Laboratory data

- KMnF4 (non-collinear, canting angle 17 deg): magnetic order (lab-measured) antiferromagnetic
- Gd2O2SO4 (orthorhombic): magnetic order (lab-measured) antiferromagnetic